Experiment gives Ni (99.95% purity) a density of 8.9 g/cm³.

Experiment gives Ru (P63/mmc, hcp) a density of 12.1 g/cm³.